Experiment gives TeO2 (298 K) a standard entropy of 17 cal/(mol K).
Experiment gives CoCO3 (MgCO3 type, 298 K) a standard entropy of 21 cal/(mol K).
Experiments find that VCl3 (R-3, BiI3 type, 298 K) has a standard entropy of 31 cal/(mol K).
Experiment gives Te (298 K) a standard entropy of 12 cal/(mol K).
Experiments find that AgBr (II, 298 K) has a standard entropy of 26 cal/(mol K).
Experiments find that NbCo3 (298 K) has a standard entropy of 29 cal/(mol K).
Experiment gives TiAl (298 K) a standard entropy of 12 cal/(mol K).
Experiments find that As4O6 (octahedral, 298 K) has a standard entropy of 51 cal/(mol K).